## CuInSnS4 (F-43m, film, sphalerite, cubic sphalerite subcell, spray pyrolysis)
Measured results
unit cell: a = 5.53 Å

## Ag3Al (β, cP20)
Measured results
unit cell: a = 6.93 Å

## Na(VO)(PO4)
Measured results
unit cell: a = 6.524 Å, b = 8.455 Å, c = 7.119 Å

## YbFeZn6O9 (P63/mmc, (1,6)-type)
Measured results
unit cell: a = 3.31 Å, c = 42.92 Å

## Ca10Mg2Al4(SiO4)5(Si2O7)2(OH)4 (P4/nnc, vesuvianite)
Measured results
unit cell: a = 15.66 Å, c = 11.85 Å

## La (Fm-3m, fcc, 298 K)
Measured results
unit cell: a = 5.29 Å

## Ca3Al7(SiO4)3(PO4)4(OH)3(H2O)16.5 (perhamite, trigonal)
Measured results
unit cell: a = 7.021 Å, c = 20.218 Å

## Co(NH3)5(H2O)I3 (J2_1 or related cubic structure)
Measured results
unit cell: a = 10.84 Å

## Pb21Sb23S55Cl (dadsonite)
Measured results
unit cell: a = 17.33 Å, b = 4.11 Å, c = 19.05 Å

## CeFe10SiC0.5 (I41/amd, BaCd11 type)
Measured results
unit cell: a = 10.049 Å, c = 6.528 Å

## CaFeO3 (orthorhombic)
Measured results
unit cell: a = 5.352 Å, b = 7.54 Å, c = 5.326 Å

## LaGa2 (hexagonal)
Measured results
unit cell: a = 4.329 Å

## Xe (Fm-3m, fcc)
Measured results
unit cell: a = 6.13 Å

## V (Im-3m, bcc, average of selected determinations, 298 K)
Measured results
unit cell: a = 3.024 Å

## Co (α, hexagonal, 293 K)
Measured results
unit cell: a = 2.507 Å, c = 4.069 Å

## NaSr7AlB18O36 (R-3c)
Measured results
unit cell: a = 11.356 Å, c = 36.655 Å